Laboratory data

As measured, SiC (6H, at 100 kHz to 1 MHz, along c, 298 K) is found to have a static permittivity of 10.03. Ca3CoNb2O9 (ceramic, at microwave frequency) was studied experimentally, and its static permittivity equals 29. As measured, CdSe (unclamped, along c) is found to have a static permittivity of 10.65. As measured, Li2CO3 (C2/c, monoclinic, at 166 kHz) is found to have a static permittivity of 4.9.